Researchers measured Ni (polycrystal, paramagnetic region, for Ni, 973 to 1463 K) and found that its activation energy of diffusion is 68.1 kcal/mol.

Researchers measured Ag0.9631Pd0.0369 (for Ag, 988 to 1215 K) and found that its activation energy of diffusion is 43.7 kcal/mol.

Researchers measured Co0.452Ga0.548 (polycrystal, for Co) and found that its activation energy of diffusion is 66.65 kcal/mol.

When Ti (Im-3m, β (bcc), low-temperature range of non-Arrhenius data, for P, 1173 to 1523 K) is measured, the activation energy of diffusion is 24.1 kcal/mol.

When Nb0.1Zr0.9 (polycrystal, for Nb, 1473 to 1773 K) is measured, the activation energy of diffusion is 55 kcal/mol.

Researchers measured V (polycrystal, for Cr, 1233 to 1473 K) and found that its activation energy of diffusion is 64.6 kcal/mol.

When Na (polycrystal, for Ag, 298 to 351 K) is measured, the activation energy of diffusion is 5.11 kcal/mol.

When Fe0.48Al0.52 (polycrystal, for Fe) is measured, the activation energy of diffusion is 66 kcal/mol.

Researchers measured Nb0.05Zr0.95 (polycrystal, for Nb, 1473 to 1773 K) and found that its activation energy of diffusion is 50 kcal/mol.

When U (Im-3m, γ (bcc), high-temperature linear part of Arrhenius plot, for Co) is measured, the activation energy of diffusion is 12.57 kcal/mol.

When Co0.6964Ni0.301Si0.0026 (for Co, 1045 to 1172 K) is measured, the activation energy of diffusion is 68.6 kcal/mol.

Researchers measured Ti (β, bcc, low-temperature branch of curved Arrhenius plot, for Ti) and found that its activation energy of diffusion is 31.2 kcal/mol.